Values from experiment

According to lab measurements, Mo (for Nb) has a diffusion prefactor D0 of 14 cm²/s.
According to lab measurements, Fe (γ (fcc), for C) has a diffusion prefactor D0 of 0.23 cm²/s.
According to lab measurements, Fe (Im-3m, α, bcc, interstitial diffusion, for C) has a diffusion prefactor D0 of 0.02 cm²/s.
In the laboratory, Fe (for V, 1210 to 1607 K) shows a diffusion prefactor D0 of 0.62 cm²/s.
According to lab measurements, RbBr (above 600 K, for Kr) has a diffusion prefactor D0 of 0.0005 cm²/s.
According to lab measurements, InSb (for Sb, 748 to 790 K) has a diffusion prefactor D0 of 3.1e+13 cm²/s.
In the laboratory, Fe0.847Si0.153 (for Fe, 1013 to 1373 K) shows a diffusion prefactor D0 of 2.1 cm²/s.
According to lab measurements, Cu (for Tl, 1058 to 1269 K) has a diffusion prefactor D0 of 0.71 cm²/s.
In the laboratory, Ti (Im-3m, β, for Co, 1673 to 1923 K) shows a diffusion prefactor D0 of 0.11 cm²/s.
According to lab measurements, CaFe2O4 (for Ca) has a diffusion prefactor D0 of 30 cm²/s.
According to lab measurements, Fe (Im-3m, α, bcc, self-diffusion, for Fe) has a diffusion prefactor D0 of 2 cm²/s.
According to lab measurements, Si (for Tl, 1373 to 1611 K) has a diffusion prefactor D0 of 351 cm²/s.
In the laboratory, Co0.938Ni0.062 (polycrystal, contains 0.1-0.2 Mg, for Ni, 1483 to 1643 K) shows a diffusion prefactor D0 of 5.4 cm²/s.
In the laboratory, Si (intrinsic diffusion, for P) shows a diffusion prefactor D0 of 3.85 cm²/s.
In the laboratory, NaCl (extrinsic, below 820 K, for Na) shows a diffusion prefactor D0 of 1.6e-05 cm²/s.
In the laboratory, Ni (for H) shows a diffusion prefactor D0 of 0.0045 cm²/s.